| compound | extinction coefficient, measured |
|---|---|
| Ta2O5 (amorphous, film, at 300 nm) | 0.008 |
| VSi2 (P6222, at 253 nm, C40, in the basal plane) | 3.3 |
| PbSe (at 248 nm) | 1.2 |
| Zn (at 668 nm) | 5.1 |
| Rb (at 488 nm) | 1 |
| InP (at 248 nm) | 3.5 |
| Au (film, at 450 nm) | 1.9 |
| C (amorphous, at 500 nm, elemental carbon from combustion (soot)) | 0.74 |
| Sb (at 10000 nm, in the basal plane) | 3.9 |
| Au (at 354.3 nm) | 1.8 |
| Fe (at 10000 nm, 298 K) | 30 |
| SiO2 (amorphous, at 10000 nm, vitreous silica) | 0.23 |
| ZnS (F-43m, at 200 nm, cubic) | 1.6 |
| YF3 (amorphous, film, at 240 nm) | 0.0005 |
| Mo (at 610 nm, 298 K) | 3.5 |
| InSb (at 590.4 nm) | 1.8 |